Experimental results

According to lab measurements, Zn (hcp, room temperature or 0-100 C mean) has a linear thermal expansion coefficient of 26.3 10⁻⁶/K.
In the laboratory, BeO (ceramic, 413 K) shows a linear thermal expansion coefficient of 6 10⁻⁶/K.
According to lab measurements, Cr2N (hexagonal) has a linear thermal expansion coefficient of 9.36 10⁻⁶/K.
According to lab measurements, Sn (I41/amd, β, in the basal plane, 273 K) has a linear thermal expansion coefficient of 15.8 10⁻⁶/K.
According to lab measurements, TiN (cubic fcc, 298 to 573 K) has a linear thermal expansion coefficient of 9.5 10⁻⁶/K.
In the laboratory, Fe (delta (bcc), 1661 to 1775 K) shows a linear thermal expansion coefficient of 23.6 10⁻⁶/K.
In the laboratory, CaCO3 (R-3c, calcite, in the basal plane) shows a linear thermal expansion coefficient of -5.66 10⁻⁶/K.
According to lab measurements, NH4H2PO4 (along c, 293 K) has a linear thermal expansion coefficient of 4 10⁻⁶/K.
According to lab measurements, Ge (200 K) has a linear thermal expansion coefficient of 5.23 10⁻⁶/K.
In the laboratory, Al18B4O33 (whisker, along c) shows a linear thermal expansion coefficient of 2.6 10⁻⁶/K.
According to lab measurements, AlN (ceramic, solid-phase sintered, 293 to 1273 K) has a linear thermal expansion coefficient of 5.3 10⁻⁶/K.
In the laboratory, ZrC (ceramic, hot-pressed, 97.8% dense) shows a linear thermal expansion coefficient of 6.74 10⁻⁶/K.
According to lab measurements, SnTe (300 K) has a linear thermal expansion coefficient of 20.8 10⁻⁶/K.
In the laboratory, VC (Fm-3m, B1 (NaCl), MC_x) shows a linear thermal expansion coefficient of 7.3 10⁻⁶/K.
According to lab measurements, ZrW2O8 (film, cubic, on quartz, pulsed laser deposited, annealed, 293 to 873 K) has a linear thermal expansion coefficient of -11.378 10⁻⁶/K.
In the laboratory, Ba(PO3)2 (amorphous, melt-quenched glass, nominal batch composition, 323 to 393 K) shows a linear thermal expansion coefficient of 13.67 10⁻⁶/K.
In the laboratory, Ba (Im-3m, bcc) shows a linear thermal expansion coefficient of 18.5 10⁻⁶/K.
In the laboratory, KZnF3 (Cr-doped laser crystal) shows a linear thermal expansion coefficient of 27 10⁻⁶/K.
According to lab measurements, SnO2 (in the basal plane, 300 to 680 K) has a linear thermal expansion coefficient of 4.3 10⁻⁶/K.
In the laboratory, NaHf2(PO4)3 (R-3c, polycrystal, NZP type, average from measured axial expansions, 298 to 1273 K) shows a linear thermal expansion coefficient of 1.8 10⁻⁶/K.
In the laboratory, Y3Al5O12 (473 K) shows a linear thermal expansion coefficient of 5.95 10⁻⁶/K.
According to lab measurements, K (at STP) has a linear thermal expansion coefficient of 83 10⁻⁶/K.
According to lab measurements, NbSi2 has a linear thermal expansion coefficient of 8.6 10⁻⁶/K.
In the laboratory, Al2O3 (sapphire, approximate) shows a linear thermal expansion coefficient of 7.6 10⁻⁶/K.
According to lab measurements, Ir (approximate design value) has a linear thermal expansion coefficient of 6.8 10⁻⁶/K.
In the laboratory, CaF2 (listed for H--doped CaF2, 205 K) shows a linear thermal expansion coefficient of 15.9 10⁻⁶/K.
According to lab measurements, SiO2 (amorphous, film, ion-beam sputtered, annealed at 550 C) has a linear thermal expansion coefficient of 0.522 10⁻⁶/K.
According to lab measurements, Er (P63/mmc, hcp, 298 to 773 K) has a linear thermal expansion coefficient of 10.5 10⁻⁶/K.
According to lab measurements, Al2O3 (ceramic, 99.5% pure, 3.89 g/cm3, 298 to 573 K) has a linear thermal expansion coefficient of 6.7 10⁻⁶/K.
In the laboratory, MgO shows a linear thermal expansion coefficient of 10.6 10⁻⁶/K.
In the laboratory, YAlO3 (along b, 100 K) shows a linear thermal expansion coefficient of 3.24 10⁻⁶/K.
In the laboratory, Pr0.7Ca0.3MnO3 (perovskite) shows a linear thermal expansion coefficient of 11.9 10⁻⁶/K.